Measured properties

Zn (polycrystal, textured rolled sheet, 2.27 mm thick, along rolling direction) by measurement -> Young's modulus 80.41 GPa
Al23O27N5 (Fd-3m, spinel) by measurement -> Young's modulus 317 GPa
Al2O3 (ceramic, specific gravity 3.8, 293 K) by measurement -> Young's modulus 345 GPa
Al (in tension) by measurement -> Young's modulus 71 GPa
Ba6Gd2Al4O15 (ceramic, about 95% dense ceramic, 298 K) by measurement -> Young's modulus 118.4 GPa
ZnS (polycrystal, CVD, multispectral grade) by measurement -> Young's modulus 87.6 GPa
TiB2 (ceramic, approximate) by measurement -> Young's modulus 550 GPa
Al2O3 (ceramic, α, sintered, residual glass phase) by measurement -> Young's modulus 376 GPa
TiN (film, arc ion plated coating, Poisson's ratio 0.25 assumed) by measurement -> Young's modulus 489 GPa
ZnS (polycrystal) by measurement -> Young's modulus 97 GPa
Si3N4 (ceramic, sintered tool ceramic) by measurement -> Young's modulus 310 GPa
Pd (quasi-isotropic, 298 K) by measurement -> Young's modulus 128.23 GPa
Ba (low reliability, 293 K) by measurement -> Young's modulus 12.7 GPa
PbTiO3 (tetragonal, c domain, out-of-plane polarization, along c) by measurement -> Young's modulus 48.3 GPa
Au (film) by measurement -> Young's modulus 69.1 GPa
Au (fcc, along [100], 298 K) by measurement -> Young's modulus 42.75 GPa
As (rhombohedral, 298 K) by measurement -> Young's modulus 12.4 GPa
Ti (polycrystal, commercially pure, annealed) by measurement -> Young's modulus 114 GPa
Ge (whisker, along its axis, 298 K) by measurement -> Young's modulus 133 GPa
Cu0.706Zn0.294 (α (fcc), 70-30 brass by weight, annealed, 293 K) by measurement -> Young's modulus 117 GPa
C (amorphous, film, plasma CVD diamond-like carbon film) by measurement -> Young's modulus 820 GPa
Mn3Cu0.5Ge0.5N (antiperovskite) by measurement -> Young's modulus 300 GPa
Al2O3 (ceramic, density 3.900 g/cm3) by measurement -> Young's modulus 365 GPa
Pd (cold worked) by measurement -> Young's modulus 117 GPa
Au (Fm-3m, A1) by measurement -> Young's modulus 78.5 GPa
Cr0.49Al0.51N (film, 298 K) by measurement -> Young's modulus 425 GPa
As2S3 (amorphous) by measurement -> Young's modulus 16.3 GPa
Si (film, polycrystalline film (polysilicon)) by measurement -> Young's modulus 161 GPa
Cu (polycrystal, commercially pure, fine-grained, 298 K) by measurement -> Young's modulus 129.8 GPa
W (bcc, derived from single-crystal elastic constants, along [100]) by measurement -> Young's modulus 402 GPa
Zr (P63/mmc, hcp) by measurement -> Young's modulus 98 GPa
Cu (along [001]) by measurement -> Young's modulus 66.7 GPa